{"formula": "Pm (3p3/2, for Pm)", "source": "measured", "core-level binding energy [eV]": 1357}
{"formula": "S (2s, for S)", "source": "measured", "core-level binding energy [eV]": 229}
{"formula": "Os (4d5/2, for Os)", "source": "measured", "core-level binding energy [eV]": 278.5}
{"formula": "Pd0.402Ag0.598 (3d3/2, for Ag)", "source": "measured", "core-level binding energy [eV]": 373.6}
{"formula": "Fe (2p1/2, apparently relative to vacuum level, for Fe)", "source": "measured", "core-level binding energy [eV]": 725.15}
{"formula": "Sr (M3 (3p3/2), for Sr)", "source": "measured", "core-level binding energy [eV]": 269}
{"formula": "Cu (3s, for Cu)", "source": "measured", "core-level binding energy [eV]": 123}
{"formula": "Ho2O3 (5p, for Ho)", "source": "measured", "core-level binding energy [eV]": 20}
{"formula": "In2Se (In photoelectron line, for In)", "source": "measured", "core-level binding energy [eV]": 444.9}
{"formula": "Mg (2p1/2, relative to vacuum level (work function added), for Mg)", "source": "measured", "core-level binding energy [eV]": 53.2}
{"formula": "Mn (2p1/2, for Mn)", "source": "measured", "core-level binding energy [eV]": 649.9}
{"formula": "FeP (P 2p, C 1s reference 285 eV, for P)", "source": "measured", "core-level binding energy [eV]": 129.9}
{"formula": "Yb2O3 (film, 4d multiplet, 5th of 5 peaks, surface oxide on Yb metal, for Yb)", "source": "measured", "core-level binding energy [eV]": 206.6}
{"formula": "I (4p3/2, for I)", "source": "measured", "core-level binding energy [eV]": 123}
{"formula": "NaAlSi3O8 (P-1, albite, 2p, natural mineral, for Si)", "source": "measured", "core-level binding energy [eV]": 103}
{"formula": "Co (L2 (2p1/2), for Co)", "source": "measured", "core-level binding energy [eV]": 793.6}
{"formula": "Lu2O3 (O 1s, average of database entries, for O)", "source": "measured", "core-level binding energy [eV]": 530.3}
{"formula": "PbS (Fm-3m, galena, Pb 4f7/2, untreated surface, for Pb)", "source": "measured", "core-level binding energy [eV]": 137.7}
{"formula": "TiO1.89N0.05 (film, N 1s, N bound to Ti, for N)", "source": "measured", "core-level binding energy [eV]": 396}
{"formula": "BiVO4 (powder, monoclinic scheelite, 4f5/2, for Bi)", "source": "measured", "core-level binding energy [eV]": 163.88}
{"formula": "Ba (3d3/2, for Ba)", "source": "measured", "core-level binding energy [eV]": 795.7}
{"formula": "Cs7O (4p3/2, for Cs)", "source": "measured", "core-level binding energy [eV]": 161.3}
{"formula": "Pt (4f7/2, for Pt)", "source": "measured", "core-level binding energy [eV]": 71}
{"formula": "S (2p1/2, for S)", "source": "measured", "core-level binding energy [eV]": 163.6}
{"formula": "CdF2 (3d5/2, for Cd)", "source": "measured", "core-level binding energy [eV]": 405.9}
{"formula": "C3N4 (powder, graphitic (g-C3N4), C 1s, sp2 carbon N-C=N in ring, for C)", "source": "measured", "core-level binding energy [eV]": 287.9}
{"formula": "In (3p3/2, for In)", "source": "measured", "core-level binding energy [eV]": 665.3}
{"formula": "CaCl2 (2p1/2, for Ca)", "source": "measured", "core-level binding energy [eV]": 351}
{"formula": "Al2O3 (ceramic, Al 2p, O-Al-O lattice component, for Al)", "source": "measured", "core-level binding energy [eV]": 74.2}
{"formula": "Si (Si 2p, for Si)", "source": "measured", "core-level binding energy [eV]": 99.3}
{"formula": "Al (2p1/2, for Al)", "source": "measured", "core-level binding energy [eV]": 72.6}
{"formula": "Ag0.49Au0.51 (4f5/2, for Au)", "source": "measured", "core-level binding energy [eV]": 87.6}